Reported measurements

compound & method & solid solubility [per cm³] \\
\hline
Si (for Co) & experiment & 2.3e+16 \\